| formula | defect level below the conduction band [eV], measured |
|---|---|
| Si (deep states, oxygen-containing Si, for dislocations around oxygen precipitates) | 0.43 |
| GaAs (0/- transition, E2 trap, apparent activation energy, suggested identity, for As vacancy) | 0.14 |
| AlN (donor, two-electron DX state, approximate, for Si) | 0.14 |
| Si (acceptor level, optical threshold of electron photoionisation, for Au, 80 K) | 0.51 |
| Si (single donor, n-type, for TiH2 complex) | 0.38 |
| Si (donor, off-center substitutional site, for N) | 0.33 |
| Si (donor, for Bi) | 0.069 |
| Ge (second acceptor level, for Ag) | 0.29 |
| Ca2Si5N8 (2+ ground state, optical photoionization threshold, approximate, for Eu, 298 K) | 3 |
| Si (donor, neutral interstitial Fe, 0/+, lowest of three series (Fe+ core in ground level), for Fe) | 0.78873 |
| SiC (6H, donor, V4+/V5+, p-type sample, approximate, for V) | 1.35 |
| Si (acceptor, charge transition -/0, for divacancy) | 0.43 |